As measured, RbTiOPO4 (at 633 nm, greatest principal value) is found to have a refractive index of 1.8858.

As measured, NaCl (at 2000 nm) is found to have a refractive index of 1.5265.

As measured, AgCl0.25Br0.75 (at 10600 nm) is found to have a refractive index of 2.21.

U(PO4)(OH)(H2O)2.5 (at 589 nm, vyacheslavite, least principal value) was studied experimentally, and its refractive index equals 1.7.

BaF2(HF) (at 589 nm, greatest principal value) was studied experimentally, and its refractive index equals 1.498.

As measured, (ZrO2)0.9(MnO)0.1 (at 633 nm, cubic) is found to have a refractive index of 2.21.

As measured, Cu(UO2)2(SO4)2(OH)2(H2O)6 (at 589 nm, johannite, Joachimsthal specimen, middle principal value) is found to have a refractive index of 1.595.

PbFe2(AsO4)2(OH)2 (Cccm, at 589 nm, carminite, greatest principal value) was studied experimentally, and its refractive index equals 2.08.

As measured, ZrSiO4 (at 589 nm, zircon, high zircon, least principal value) is found to have a refractive index of 1.925.

KNbO3 (orthorhombic perovskite, mm2, along a) was studied experimentally, and its refractive index equals 2.333.

As measured, CaMnSi2O6 (at 589 nm, bustamite, middle principal value) is found to have a refractive index of 1.674.

As measured, Mg3Si2O5(OH)4 (at 589 nm, chrysotile, single value) is found to have a refractive index of 1.55.